Measured properties

As measured, K2FeF5 (for Fe, 298 K) is found to have an effective paramagnetic moment of 4.87 μB. As measured, Fe0.00614Cu0.99386 (Curie-Weiss fit at high temperature, for Fe) is found to have an effective paramagnetic moment of 5.9 μB. As measured, NdVO3 (Pnma) is found to have an effective paramagnetic moment of 3.32 μB. Au0.988Co0.012 (for Co) was studied experimentally, and its effective paramagnetic moment equals 4.59 μB. GdFe2Si2 (for Gd) was studied experimentally, and its effective paramagnetic moment equals 8.18 μB. Ce2Si (for Ce) was studied experimentally, and its effective paramagnetic moment equals 2.55 μB. As measured, MnSe2 (for Mn) is found to have an effective paramagnetic moment of 5.93 μB. As measured, PrH2.7 (for Pr) is found to have an effective paramagnetic moment of 3.36 μB. As measured, Ta6Br15 (per Ta6 cluster, not per Ta atom, for Ta, 623 K) is found to have an effective paramagnetic moment of 2.17 μB. USb (for U) was studied experimentally, and its effective paramagnetic moment equals 3.85 μB. As measured, UBe13 (cubic, for U) is found to have an effective paramagnetic moment of 3.1 μB. NdCr2Al20 (Fd-3m, CeCr2Al20 type, fit above 200 K, for Nd, along [110]) was studied experimentally, and its effective paramagnetic moment equals 3.95 μB. As measured, LiFePO4 (Pnma, powder, olivine, hydrothermal sample, under 1% Li vacancies, ferrimagnetic impurity contribution subtracted, for Fe) is found to have an effective paramagnetic moment of 5.36 μB. As measured, Fe3C (for Fe) is found to have an effective paramagnetic moment of 3.89 μB. Cs2CoCl4 (for Co, along principal axis 3, 296.8 K) was studied experimentally, and its effective paramagnetic moment equals 4.41 μB. As measured, Gd2RhSi3 (AlB2-derived hexagonal, for Gd) is found to have an effective paramagnetic moment of 7.61 μB. TiBe1.5Cu0.5 (for Ti, 35 to 120 K) was studied experimentally, and its effective paramagnetic moment equals 1.66 μB. Li4MgReO6 (C2/m, for Re) was studied experimentally, and its effective paramagnetic moment equals 1.14 μB. As measured, U3O8 (averaged over all U atoms, for U) is found to have an effective paramagnetic moment of 1.39 μB. As measured, Fe0.00175Cu0.99825 (Curie-Weiss fit at high temperature, for Fe) is found to have an effective paramagnetic moment of 3.9 μB. Mn0.052Cu0.948 (spin-glass alloy, clusters may enhance moment, for Mn) was studied experimentally, and its effective paramagnetic moment equals 8 μB. As measured, UPb3 (Pm-3m, AuCu3 type, for U) is found to have an effective paramagnetic moment of 3.2 μB. As measured, Eu2(SO4)3 (for Eu, 293 to 628 K) is found to have an effective paramagnetic moment of 3.62 μB. BiMnO3 (for Mn) was studied experimentally, and its effective paramagnetic moment equals 4.91 μB.